Experimental results

- Pu2C3: Néel temperature (measured) 120 K